Cr3Ru has no band gap: it is a metal.

The band gap of YRu4P12 is 0 eV, as it is metallic.